Experiment gives Na (polycrystal, for Au, 274 to 350 K) a diffusion prefactor D0 of 0.000334 cm²/s.